| compound | standard entropy [J/(mol K)], lab-measured |
|---|---|
| CaHPO4(H2O)2 (298 K) | 195.4 |
| LiI (298 K) | 85.7 |